composition, source, reflectance [%]
"Co0.52Al0.48 (Pm-3m, at 290 nm, CsCl structure, polished and annealed, hemispherical collection, 298 K)", experimental, 35.8